Laboratory data

composition & method & shear modulus [GPa] \\
\hline
Ti (polycrystal, commercial purity, grade 1) & experiment & 41 \\
BeO (polycrystal, polycrystal average from single-crystal data, 293 K) & experiment & 165 \\
B4C (ceramic, typical polycrystalline ceramic, density 2.52 g/cm3) & experiment & 191 \\
Sn (isotropic aggregate, extrapolated to 0 K, averaged literature data, 0 K) & experiment & 24.61 \\
PbSe (300 K) & experiment & 25.3 \\
Rb (Im-3m, bcc, 298 K) & experiment & 0.91 \\
Be (polycrystal, extruded structural-grade beryllium) & experiment & 140 \\
Gd (P63/mmc, hcp) & experiment & 22.4 \\